[experimental] Cr0.477Ni0.523 (polycrystal, for Fe, 1286 to 1536 K): activation energy of diffusion = 287 kJ/mol
[experimental] Zn (P63/mmc, hcp, for Zn): activation energy of diffusion = 91 kJ/mol
[experimental] Fe0.9703Mn0.0297 (polycrystal, for Fe, 1263 to 1573 K): activation energy of diffusion = 256 kJ/mol
[experimental] Cu0.785Ni0.215 (polycrystal, for Ni, 1133 to 1343 K): activation energy of diffusion = 208 kJ/mol